Reported measurements

By experiment, one obtains for Bi4Se2S (R-3m, at 580 nm, laitakarite, R2, higher of two polarised values) a reflectance of 52.8 %.
By experiment, one obtains for TlAg2Au3Sb10S10 (at 580 nm, criddleite, R1, lower reflectance of anisotropic section) a reflectance of 35.6 %.
Measurements on Cu3AsS4 (at 546 nm, luzonite, in air, R2 (higher reflectance polarisation), natural mineral) yield a reflectance of 27.4 %.
Measurements on Pt (at 441 nm) yield a reflectance of 58 %.
By experiment, one obtains for ZnS (F-43m, at 420 nm, sphalerite) a reflectance of 18 %.
By experiment, one obtains for FeSe (at 400 nm, 20 K) a reflectance of 25 %.
Measurements on AsSbS3 (P21/c, at 580 nm, getchellite, R1, lower of two polarisations) yield a reflectance of 26.2 %.
Measurements on NiS (at 640 nm, millerite, R1 of anisotropic pair R1-R2, polarised) yield a reflectance of 59.5 %.
By experiment, one obtains for CaSO4(H2O)2 (at 23000 nm, gypsum, residual-ray band) a reflectance of 13.2 %.
By experiment, one obtains for PbCuAsS3 (at 584 nm, seligmannite, natural mineral, As partly replaced by Sb, greatest principal value) a reflectance of 32.1 %.
By experiment, one obtains for SiC ((0001) face, at 700 nm, in air, basal plate) a reflectance of 19.8 %.
Measurements on NaF (at 35800 nm, reststrahlen peak maximum, 298 K) yield a reflectance of 92 %.
By experiment, one obtains for Au (film, at 633 nm, vacuum vapor deposited coating) a reflectance of 95 %.
Measurements on PbCO3 (at 22000 nm, cerussite, along a) yield a reflectance of 4.1 %.
By experiment, one obtains for Fe2O3 (at 589 nm, hematite, maximum over orientations, anisotropic) a reflectance of 27.5 %.
By experiment, one obtains for Cu3AsS4 (I-42m, at 580 nm, tetragonal, R1 of anisotropic section) a reflectance of 25.6 %.
By experiment, one obtains for Co (at 600 nm, polished surface, 293 K) a reflectance of 62.5 %.
By experiment, one obtains for Sn (film, at 500 nm, polished electroplated coating) a reflectance of 54 %.
By experiment, one obtains for Cu (film, at 450 nm) a reflectance of 58.3 %.
Measurements on Pt (at 600 nm) yield a reflectance of 65.4 %.
Measurements on PbS (galena, in air, visible light, rounded) yield a reflectance of 44 %.
By experiment, one obtains for CuFe2S3 (Fm-3m, at 420 nm, isocubanite) a reflectance of 22.7 %.
By experiment, one obtains for Nb (at 400 nm, polished, rms roughness 0.19 um, 298 K) a reflectance of 46.7 %.
Measurements on Ag (film, at 10000 nm, fresh vacuum-evaporated surface) yield a reflectance of 98.9 %.
Measurements on Co (at 2480 nm, in the basal plane) yield a reflectance of 70.9 %.
Measurements on CuS (P63/mmc, at 540 nm, covellite, minimum) yield a reflectance of 7 %.
Measurements on Ag (Fm-3m, red light) yield a reflectance of 93 %.
By experiment, one obtains for Cu9S8 (at 400 nm, yarrowite, R1, lower-reflectance polarisation) a reflectance of 19.2 %.
By experiment, one obtains for SrTiO3 (at 2000 nm, polished surface) a reflectance of 14 %.
Measurements on Cu2S (chalcocite, visible light) yield a reflectance of 32 %.
Measurements on Cu (film, at 450 nm, electrolytically deposited, normal incidence) yield a reflectance of 48.8 %.
By experiment, one obtains for Pt (at 420 nm) a reflectance of 58 %.